SiO2 (α-quartz, 298 K) by measurement -> piezoelectric coefficient d14 -0.74 pC/N
AlPO4 (sign given as ±) by measurement -> piezoelectric coefficient d14 1.5 pC/N